Measured properties

Researchers measured Tl2SnTe5 (I4/mcm, tetragonal) and found that its density is 7.4 g/cm³.